InAs (F-43m, zincblende, approximate, doping below 1e15 cm-3, 300 K) by measurement -> electron mobility 30000 cm²/(V s)
AlN (film, 7.3e+14 carriers per cm³, Si-doped, n-type, Hall, 298 K) by measurement -> electron mobility 426 cm²/(V s)
SnO2 (film, 2.4e+20 carriers per cm³, F-doped, on-line float glass coating) by measurement -> electron mobility 30.6 cm²/(V s)
CdS (under photoexcitation, without optical quenching, Hall) by measurement -> electron mobility 235 cm²/(V s)